Values from experiment

Experiment gives La0.8Ca0.2Mn0.95O3 (ceramic, orthorhombic, nominal composition) a unit cell of a = 5.513 Å, b = 5.5 Å, c = 7.777 Å. Experiment gives IrPS (pyrite type, 298 K) a unit cell of a = 5.65 Å. Experiments find that Sr(Mg0.5U0.5)O3 (Fm-3m, (NH4)3FeF6 type) has a unit cell of a = 8.19 Å. Experiment gives SnNi2.58Te2 (hexagonal) a unit cell of a = 3.931 Å, c = 15.795 Å. Experiment gives RbCoF3 (Pm-3m, cubic perovskite, 298 K) a unit cell of a = 4.138 Å. Experiments find that TbNiAl (P-62m, ZrNiAl type) has a unit cell of a = 7.003 Å, c = 3.877 Å. Experiment gives MgAl2(PO4)2(OH)2 (lazulite) a unit cell of a = 7.144 Å, b = 7.278 Å, c = 7.228 Å. Experiment gives NiO(OH) (powder, β) a unit cell of a = 2.81 Å, c = 4.84 Å. Experiment gives NdFe10.5Mo1.5 (I4/mmm, ThMn12 type) a unit cell of a = 8.59 Å, c = 4.791 Å. Experiments find that MnNi (Im-3m, A2, 1018 K) has a unit cell of a = 2.97 Å. Experiments find that K4Na4Al8Si8O32(H2O)10 (powder, amicite) has a unit cell of b = 10.435 Å. Experiment gives ZnAl6(PO4)4(OH)8(H2O)4 (faustite) a unit cell of a = 7.419 Å, b = 7.629 Å, c = 9.905 Å. Experiments find that Fe2Zr (face-centered cubic) has a unit cell of a = 7.04 Å. Experiment gives (NH4)Al11O17 (P63/mmc, β-alumina, ion-exchanged from Na β-alumina with about 25% excess soda) a unit cell of a = 5.596 Å, c = 22.888 Å. Experiments find that Fe8O8(OH)6SO4 (schwertmannite) has a unit cell of a = 10.66 Å, c = 6.04 Å. Experiments find that Al2O3 (κ, hexagonal cell) has a unit cell of a = 9.7 Å. Experiment gives Zn2SiO4 (modified spinel) a unit cell of a = 5.74 Å, b = 11.504 Å, c = 8.395 Å. Experiment gives Eu2GeSe4 (powder, β, monoclinic, 673 K) a unit cell of a = 6.969 Å, b = 7.059 Å, c = 8.516 Å. Experiments find that Ba6.63Si46 (Pm-3n, type I clathrate, after evacuation at 527 C) has a unit cell of a = 10.265 Å. Experiment gives Pb10(PO4)6F2 (P63/m, apatite) a unit cell of c = 7.3 Å. Experiment gives NaPO3 (β (Kurrol's salt)) a unit cell of a = 13.92 Å, b = 6.1 Å, c = 13.75 Å. Experiment gives LaSCl (powder, orthorhombic, α-CeSI type) a unit cell of a = 7.04 Å, b = 13.69 Å, c = 6.83 Å. Experiments find that Ga(PO3)3 (C form) has a unit cell of a = 10.51 Å, b = 18.91 Å, c = 9.319 Å. Experiment gives YB6 (Pm-3m, cubic) a unit cell of a = 4.1 Å. Experiment gives NdCo4B4 (NdCo4B4 type) a unit cell of a = 7.07 Å, c = 3.822 Å. Experiment gives Mn49Ga51 (P4/mmm, film, L1_0, MBE film on GaN (0001)) a unit cell of a = 3.883 Å, c = 3.742 Å. Experiment gives SrSO4 (celestine, Pbnm setting) a unit cell of a = 6.867 Å, b = 8.355 Å, c = 5.346 Å. Experiments find that Na2U13O40 (orthorhombic, approximate composition) has a unit cell of a = 6.807 Å, b = 15.934 Å, c = 8.254 Å. Experiment gives Zn60.68Mg18.28Y21.04 ((Zn,Mg)5RE type, hexagonal) a unit cell of a = 9.082 Å, c = 9.416 Å. Experiment gives Zn1.8Al1.47S4 (P63mc, defect wurtzite, approximate composition, 298 K) a unit cell of a = 3.76 Å, c = 6.15 Å. Experiment gives EuEr2S4 (CaFe2O4 type) a unit cell of c = 3.943 Å. Experiments find that Mg24Dy5 (I-43m, αMn type) has a unit cell of a = 11.246 Å.